When CuInSe2 (I-42d, chalcopyrite, for In-Se) is measured, the bond length is 2.6 Å. When LiF (for Li-F) is measured, the bond length is 2 Å. Researchers measured Mg2P2O7 (α, average, terminal O, for P-O) and found that its bond length is 1.5 Å. When BaS4(H2O)1 (central bond of S4 ion, for S-S) is measured, the bond length is 2.1 Å. Researchers measured Ni63Nb37 (amorphous, for Ni-Nb) and found that its bond length is 2.5 Å. When Na1.72Al10.66Li0.30O17 (R-3m, beta″ alumina, mean, octahedral Al(1) site, for Al-O) is measured, the bond length is 1.9 Å. When CrVO4 (mean metal-ligand distance, 4-coordinate, for V-O) is measured, the bond length is 1.8 Å. When FeSiO3 (mean Si-O distance in the silicate tetrahedra, for Si-O) is measured, the bond length is 1.6 Å. Researchers measured In4Te3 (within In3 units, for In-In) and found that its bond length is 2.8 Å. When AlN (F-43m, powder, zincblende (B3), for Al-N) is measured, the bond length is 1.9 Å. When HgTe (deduced from lattice constant, for Hg-Te) is measured, the bond length is 2.8 Å. Researchers measured GaAs (F-43m, zincblende, for Ga-As, 300 K) and found that its bond length is 2.4 Å. Researchers measured ZnO (mean metal-oxygen distance in coordination shell, for Zn-O) and found that its bond length is 2 Å. When KHF2 (half the measured F-F distance, proton at midpoint, for H-F) is measured, the bond length is 1.1 Å. Researchers measured Mg6MnO8 (Fm-3m, for Mn-O) and found that its bond length is 1.9 Å. Researchers measured Al0.19Ga0.81N (film, wurtzite, for Ga-N) and found that its bond length is 2 Å. When SiO2 (quartz, for Si-O) is measured, the bond length is 1.6 Å. When RbH3(SeO3)2 (P212121, I, Se(1)-O(5) bond, for Se-O, 298 K) is measured, the bond length is 1.6 Å. Researchers measured P(CN)3 (I-42d, mean, for P-C) and found that its bond length is 1.8 Å. Researchers measured Ge (amorphous, film, electron beam evaporated, for Ge-Ge) and found that its bond length is 2.5 Å. Researchers measured YBa2Cu3O6.91 (Pmmm, orthorhombic, Y-O(3), for Y-O) and found that its bond length is 2.4 Å. Researchers measured WSCl4 (terminal W-S bond in dimeric molecular solid, for W-S) and found that its bond length is 2.1 Å. When HoB6 (Pm-3m, CaB6 type, for Ho-B) is measured, the bond length is 3 Å. Researchers measured BAs (zincblende, for B-As, 298 K) and found that its bond length is 2.1 Å.